formula	refractive index (measured)
SiO2 (at 500 nm, α-quartz, along c, 298 K)	1.558
Fe3Al2Si3O12 (at 589 nm, almandite)	1.83
Na2B4O7(H2O)10 (at 589 nm, greatest principal value, 298 K)	1.472
CaZrSi6O15(H2O)2.5 (at 589 nm, armstrongite, least principal value)	1.563